[experimental] CdO (at 589 nm): refractive index = 2.4
[experimental] Ag3AsS3 (R3c, at 589 nm, proustite, in the basal plane): refractive index = 3.1
[experimental] Be(OH)2 (at 589 nm, greatest principal value): refractive index = 1.5
[experimental] Na2SiO3(H2O)9 (at 589 nm, least principal value): refractive index = 1.5
[experimental] Nd2(SO4)3(H2O)8 (C2/c, middle principal value): refractive index = 1.6
[experimental] ZrSiO4 (I41/amd, at 590 nm, zircon, high zircon, in the basal plane): refractive index = 2
[experimental] NaF (average over directions): refractive index = 1.3
[experimental] FeAl2(SO4)4(H2O)22 (P2, at 589 nm, halotrichite, middle principal value): refractive index = 1.5
[experimental] Ge (at 5300 nm): refractive index = 4
[experimental] Fe5(SO4)6(OH)2(H2O)20 (at 589 nm, copiapite, greatest principal value): refractive index = 1.6
[experimental] CaAl4Si2O10(OH)2 (at 589 nm, margarite, single value for birefringent crystal): refractive index = 1.6
[experimental] LiNbO3 (stoichiometric, in the basal plane): refractive index = 2.3
[experimental] Ag3PO4 (at 589 nm, cubic, H2_1 type): refractive index = 2
[experimental] Pb(Zr0.52Ti0.48)O3 (film, polycrystalline sputtered film on SiO2, nominal composition): refractive index = 2.4
[experimental] Mg(OH)2 (at 589 nm, brucite, least principal value): refractive index = 1.6
[experimental] EuF3 (at 589 nm): refractive index = 1.6
[experimental] NaAlSi2O6 (polycrystal, at 589 nm, jadeite, aggregate mean index): refractive index = 1.7
[experimental] CaMgB6O6(OH)10(H2O)6 (at 589 nm, inderborite, greatest principal value): refractive index = 1.5
[experimental] Ag (film, at 436 nm, 15 nm thick film): refractive index = 0.27
[experimental] NiSO4(H2O)7 (P212121, at 589 nm, morenosite, least principal value): refractive index = 1.5
[experimental] Ca4Mn6(AsO4)4(OH)8(H2O)18 (at 589 nm, wallkilldellite, hexagonal, in the basal plane): refractive index = 1.7
[experimental] Ca3Mn4(OH)6(H2O)3(PO4)4 (C2/c, at 589 nm, robertsite, greatest principal value): refractive index = 1.8
[experimental] K2Ca(CO3)2 (at 589 nm, fairchildite, in the basal plane): refractive index = 1.5
[experimental] Al2O3 (ruby, Cr-doped (ruby)): refractive index = 1.8